According to lab measurements, MnSi (P213, film, B20, epitaxial films 11.6-26.7 nm thick on Si(111), approximate, 5 K) has a saturation magnetisation of 0.205 T.
In the laboratory, EuFeO3 (orthorhombic distorted perovskite, weak ferromagnetism of canted antiferromagnet, along c) shows a saturation magnetisation of 0.00836 T.
In the laboratory, Sm0.85Tm2.15Fe5O12 (Ia-3d, film, garnet) shows a saturation magnetisation of 0.138 T.
In the laboratory, Ni (298 K) shows a saturation magnetisation of 0.607 T.
According to lab measurements, Ba2Co2Fe12O22 (Y-type hexagonal ferrite, 0 K) has a saturation magnetisation of 0.256 T.
According to lab measurements, Fe0.717Al0.283 (16 wt% Al, quenched from 600 C) has a saturation magnetisation of 0.8 T.
According to lab measurements, Mg0.522Mn0.632Fe1.845O4 (ceramic, 8% porosity, 77 K) has a saturation magnetisation of 0.392 T.
According to lab measurements, MnSb (293 K) has a saturation magnetisation of 0.89 T.
According to lab measurements, LuFeO3 (orthorhombic distorted perovskite, weak ferromagnetism of canted antiferromagnet, along c) has a saturation magnetisation of 0.0119 T.
According to lab measurements, Fe0.717Al0.283 (quenched to avoid atomic order) has a saturation magnetisation of 0.8 T.
In the laboratory, Y1.2Lu0.5Sm0.4Ca0.9Ge0.9Fe4.1O12 (Ia-3d, film, garnet) shows a saturation magnetisation of 0.03 T.
According to lab measurements, MnSb (293 K) has a saturation magnetisation of 0.96 T.